Values from experiment

According to lab measurements, NH4F (solid, 298 K) has a heat capacity of 65 J/(mol K).